As measured, BaTiO3 (ceramic, perovskite, poled ceramic, sample II, along poling axis, constant stress, along c, 298 K) is found to have a static permittivity of 1700. BN (pyrolytic, along c) was studied experimentally, and its static permittivity equals 3.4. As measured, SrMoO4 (ceramic, microwave frequency) is found to have a static permittivity of 9.49. BaTiO3 (ceramic, poled Navy type IV ceramic, along poling direction, constant stress, low field, 298 K) was studied experimentally, and its static permittivity equals 1350. HfO2 (approximate, gate dielectric) was studied experimentally, and its static permittivity equals 22. As measured, Si3N4 (amorphous, 298 K) is found to have a static permittivity of 7.5. As measured, ZnO (hexagonal, along c) is found to have a static permittivity of 8.2. Ca3(PO4)2 (ceramic, β, microwave frequency) was studied experimentally, and its static permittivity equals 9.7. KH2PO4 (along c, 298 K) was studied experimentally, and its static permittivity equals 21. As measured, Eu2O3 (cubic, Mn2O3 type) is found to have a static permittivity of 10.2. As measured, Sr5Ti4O13 (ceramic, at 1.9 GHz) is found to have a static permittivity of 99.8. As measured, SrZrO3 (ceramic, 293 K) is found to have a static permittivity of 38. As measured, Ba3MnTa2O9 (ceramic, at microwave frequency, sintered in N2) is found to have a static permittivity of 27. As measured, Ta2O5 (film, on Ru electrode, before high-temperature annealing) is found to have a static permittivity of 26. As2O3 (senarmontite type) was studied experimentally, and its static permittivity equals 3.3. Cs2Pd3S4 (C2/m, approximate value) was studied experimentally, and its static permittivity equals 8. YbTiNbO6 (ceramic, at microwave frequency) was studied experimentally, and its static permittivity equals 22. Mg4Nb1.9375V0.0625O9 (ceramic, microwave frequency) was studied experimentally, and its static permittivity equals 11.6. As measured, LiNbO3 (low frequency, unclamped, along c) is found to have a static permittivity of 32. CdS (P63mc, wurtzite, clamped, in the basal plane) was studied experimentally, and its static permittivity equals 8.7. MgO was studied experimentally, and its static permittivity equals 9.65. Ba3CoNb2O9 (ceramic, perovskite, at microwave frequencies) was studied experimentally, and its static permittivity equals 32. As measured, BaZr0.25Ti0.75O3 (film, perovskite, epitaxial film on (100) LaAlO3, zero bias field, at 7.9 GHz) is found to have a static permittivity of 413. BN (ceramic, hexagonal, hot-pressed, density 2.0 g/cm3) was studied experimentally, and its static permittivity equals 4.5.